By experiment, one obtains for ThRhGa (P-62m, Fe2P type, along c) a unit cell of c = 4.044 Å.
Measurements on Na2MoF6 (Na2SnF6 type) yield a unit cell of a = 5.07 Å, b = 5.07 Å, c = 11.52 Å.
By experiment, one obtains for U6O17(H2O)10 (ianthinite) a unit cell of a = 11.52 Å, b = 7.15 Å, c = 30.38 Å.
By experiment, one obtains for Ni53Mn23.5Ga23.5 (Fm-3m, polycrystal, L2_1 austenite, melt-spun ribbon annealed at 1073 K) a unit cell of a = 5.83 Å.
Measurements on Gd2Te5 (Nd2Te5 type) yield a unit cell of a = 4.336 Å, b = 43.6 Å, c = 4.336 Å.
By experiment, one obtains for PbP2O7 (Pa-3, cubic) a unit cell of a = 24.105 Å.
By experiment, one obtains for Cs2MnCl4 (I4/mmm, powder, α, K2NiF4 type) a unit cell of a = 5.15 Å.
Measurements on Mn2Zr (hexagonal) yield a unit cell of a = 5.029 Å, c = 8.223 Å.
By experiment, one obtains for AlEr (AlEr type) a unit cell of a = 5.57 Å, b = 5.801 Å, c = 11.272 Å.
Measurements on HgIn2Te4 (tetragonal, chalcopyrite type) yield a unit cell of a = 6.21 Å.
By experiment, one obtains for Sb2(P2O7)2 (β) a unit cell of a = 8.018 Å, b = 16.134 Å, c = 8.029 Å.
By experiment, one obtains for AuNa2 (I4/mcm, CuAl2 type (C16)) a unit cell of a = 7.4 Å, c = 5.51 Å.
By experiment, one obtains for H2(UO2)2(AsO4)2(H2O)8 (P4/nmm, trögerite) a unit cell of a = 7.16 Å, c = 8.8 Å.
Measurements on FeP (MnP type) yield a unit cell of a = 5.191 Å, b = 3.099 Å, c = 5.792 Å.
Measurements on GdScO3 (orthorhombic) yield a unit cell of a = 5.487 Å, b = 5.756 Å, c = 7.925 Å.
Measurements on Al(OH)3 (bayerite) yield a unit cell of a = 5.062 Å, b = 8.671 Å, c = 4.713 Å.
By experiment, one obtains for Ba8Al16Si30 (Pm-3n, type I clathrate) a unit cell of a = 10.607 Å.
Measurements on In0.33Sm3GeS7 (hexagonal) yield a unit cell of a = 10.029 Å, c = 5.77 Å.
By experiment, one obtains for Tl2Ba2CuO6 (powder, orthorhombic Tl-2201, 298 K) a unit cell of a = 5.497 Å, b = 5.465 Å, c = 23.246 Å.
Measurements on Se (P3221, trigonal, polymeric chain) yield a unit cell of a = 4.355 Å, c = 4.949 Å.
By experiment, one obtains for Al2Si2O5(OH)4 (kaolinite, 298 K) a unit cell of a = 5.155 Å, b = 8.945 Å.
Measurements on Zr (hcp, 298 K) yield a unit cell of a = 3.22 Å, c = 5.12 Å.
By experiment, one obtains for H2 (Fm-3m, cubic) a unit cell of a = 5.338 Å.
By experiment, one obtains for Pb5Cl(PO4)3 (P63/m, pyromorphite) a unit cell of a = 9.95 Å, c = 7.32 Å.